Measured properties

KAlSi3O8 (at 589 nm, orthoclase, greatest principal value) | lab-measured | refractive index 1.527
BeAl2O4 (at 750 nm, Cr-doped (alexandrite), along c) | lab-measured | refractive index 1.7346
Ca2MgSi2O7 (at 589 nm, akermanite, greatest principal value) | lab-measured | refractive index 1.64
MgCe(NO3)6(H2O)8 (at 589 nm, least principal value) | lab-measured | refractive index 1.573
SrAlF4(OH)(H2O) (at 589 nm, tikhonenkovite, greatest principal value) | lab-measured | refractive index 1.458
(NH4)2Cd(NH3)3(H2O)(SO4)2 (at 589 nm, middle principal value) | lab-measured | refractive index 1.493
HgS (at 620 nm, cinnabar, in the basal plane) | lab-measured | refractive index 2.9028
NaCl (Fm-3m, at 434 nm, rock salt) | lab-measured | refractive index 1.561
TiS2 (at 589 nm, only one index listed) | lab-measured | refractive index 3.79
MnFe2(PO4)2(OH)2(H2O)8 (P-1, at 589 nm, laueite, least principal value) | lab-measured | refractive index 1.612
Al2SiO4F2 (at 589 nm, topaz, natural crystal, about 4% of F replaced by OH, greatest principal value, 298 K) | lab-measured | refractive index 1.6226
NaCl (8-12 um infrared band) | lab-measured | refractive index 1.49
Sr0.6Ba0.4Nb2O6 (tetragonal tungsten bronze, in the basal plane) | lab-measured | refractive index 2.31
TiN (film, at 650 nm) | lab-measured | refractive index 1.39
InAs (F-43m, at 3740 nm, zinc-blende) | lab-measured | refractive index 3.52
RbH2AsO4 (at 550 nm, in the basal plane) | lab-measured | refractive index 1.562
NiSO4(H2O)6 (at 589.3 nm, in the basal plane, 297 K) | lab-measured | refractive index 1.5109
GaP (at the band-gap energy) | lab-measured | refractive index 3.5
Na2Ca2Al6Si9O30(H2O)8 (at 589 nm, mesolite, greatest principal value) | lab-measured | refractive index 1.51
GaN (F-43m, at 413 nm, zincblende) | lab-measured | refractive index 2.5
PbS | lab-measured | refractive index 4.2
Ca10(PO4)6ClF (at 589 nm, along c) | lab-measured | refractive index 1.631
HgCl2 (Pnma, at 589 nm, middle principal value) | lab-measured | refractive index 1.859
PbF2 (Fm-3m, at 643.847 nm, β, 291.65 K) | lab-measured | refractive index 1.7599
CaMgAl(PO4)2(OH)(H2O)4 (at 589 nm, overite, greatest principal value) | lab-measured | refractive index 1.58
AlF3 (film, at 300 nm) | lab-measured | refractive index 1.398
BaFeSi4O10 (at 589 nm, gillespite, along c) | lab-measured | refractive index 1.619
SbSI (at 633 nm, greatest principal value) | lab-measured | refractive index 4.55
TiO2 (P42/mnm, film, at 532 nm, rutile, reactive sputter deposited, 298 K) | lab-measured | refractive index 2.8
Zn (at 507.1 nm, along c) | lab-measured | refractive index 0.6395
Na2Mg(SO4)2(H2O)4 (at 589 nm, bloedite, middle principal value) | lab-measured | refractive index 1.488
Ca2Fe3O2(AsO4)3(H2O)2 (at 589 nm, kolfanite, greatest principal value) | lab-measured | refractive index 1.933